Q: What diffusion prefactor D0 has been measured for Ta (for C, 2473 to 2953 K)?
A: 0.038 cm²/s.

Q: What diffusion prefactor D0 has been measured for FeOOH (goethite, 3He, sample 114, domain radius 0.5 um, for He)?
A: 4880 cm²/s.

Task: give the experimental result for Ge (diamond, self-diffusion, for Ge).
Answer: diffusion prefactor D0 10.8 cm²/s

Q: What diffusion prefactor D0 has been measured for Ta (for O, 973 to 1673 K)?
A: 0.015 cm²/s.

Task: give the experimental result for Au0.35Ni0.65 (polycrystal, for Au).
Answer: diffusion prefactor D0 0.51 cm²/s

Task: give the experimental result for Si (for Cr, 1373 to 1523 K).
Answer: diffusion prefactor D0 0.01 cm²/s

Q: What diffusion prefactor D0 has been measured for U0.995Nb0.005 (chemical interdiffusion, for Nb, 1073 to 1269 K)?
A: 3.4e-06 cm²/s.

Q: What diffusion prefactor D0 has been measured for CePO4 (P21/c, monazite, 3He, synthetic, for He)?
A: 735 cm²/s.

Q: What diffusion prefactor D0 has been measured for V (for C, 333 to 2108 K)?
A: 0.0088 cm²/s.

Task: give the experimental result for Mg (hcp, for Mg).
Answer: diffusion prefactor D0 1 cm²/s

Q: What diffusion prefactor D0 has been measured for Si (intrinsic, for In)?
A: 16.5 cm²/s.

Q: What diffusion prefactor D0 has been measured for Ta (α, for H, 233 to 523 K)?
A: 0.0003 cm²/s.

Q: What diffusion prefactor D0 has been measured for Fe0.77Ni0.23 (γ, 0-0.1 wt% C, for C, 1123 to 1373 K)?
A: 0.322 cm²/s.

Task: give the experimental result for Li (for Ag, 340 to 430 K).
Answer: diffusion prefactor D0 0.12 cm²/s

Q: What diffusion prefactor D0 has been measured for Fe3O4 (in argon, for Fe, 1123 to 1348 K)?
A: 600000 cm²/s.

Q: What diffusion prefactor D0 has been measured for Ge (for P, 873 to 1053 K)?
A: 330 cm²/s.

Q: What diffusion prefactor D0 has been measured for Pd (infinite H dilution, for H, 273 to 373 K)?
A: 0.0053 cm²/s.

Q: What diffusion prefactor D0 has been measured for Si (average D, concentration dependence neglected, for Bi, 1493 to 1653 K)?
A: 1030 cm²/s.

Task: give the experimental result for Ti (α, for N, 1173 to 1843 K).
Answer: diffusion prefactor D0 0.012 cm²/s

Q: What diffusion prefactor D0 has been measured for Pd0.8Ag0.2 (for T)?
A: 0.0056 cm²/s.

Q: What diffusion prefactor D0 has been measured for Fe (α, highly purified Fe, low-moisture H2, for H)?
A: 0.000604 cm²/s.

Q: What diffusion prefactor D0 has been measured for Mg (self-diffusion, for Mg)?
A: 1 cm²/s.

Task: give the experimental result for Si (nominally undoped, intrinsic at measurement temperatures, for H).
Answer: diffusion prefactor D0 0.0094 cm²/s

Task: give the experimental result for W (polycrystal, accurate only to a factor of 2, for Li, 1365 to 1500 K).
Answer: diffusion prefactor D0 5 cm²/s

Task: give the experimental result for SiO2 (amorphous, for D2).
Answer: diffusion prefactor D0 0.000501 cm²/s

Q: What diffusion prefactor D0 has been measured for Pr (polycrystal, α, for Co, 933 to 1053 K)?
A: 0.047 cm²/s.

Task: give the experimental result for SiO2 (amorphous, vitreous, type I vitreous silica, for Na, 523 to 873 K).
Answer: diffusion prefactor D0 0.37 cm²/s

Task: give the experimental result for Pb (Fm-3m, fcc, bulk self-diffusion, for Pb).
Answer: diffusion prefactor D0 1.4 cm²/s

Q: What diffusion prefactor D0 has been measured for NaCl (for Cs, 869 to 971 K)?
A: 162 cm²/s.

Task: give the experimental result for Ni (for Ag, 1297 to 1693 K).
Answer: diffusion prefactor D0 8.94 cm²/s

Task: give the experimental result for Zr (α, for Ag, in the basal plane, 1063 to 1118 K).
Answer: diffusion prefactor D0 0.059 cm²/s

Q: What diffusion prefactor D0 has been measured for Fe (γ, for N, 1273 to 1475 K)?
A: 0.91 cm²/s.